Reported measurements

When ZnO (hexagonal, in the basal plane, 298 K) is measured, the static permittivity is 8.4.
When CaSO4(H2O)2 (eps11 component, along a, 298 K) is measured, the static permittivity is 5.1.
Researchers measured Al2O3 (ceramic, representative value for sintered bodies) and found that its static permittivity is 9.2.
When Ba2Ti9O20 (ceramic, microwave frequencies, commercial dielectric resonator) is measured, the static permittivity is 40.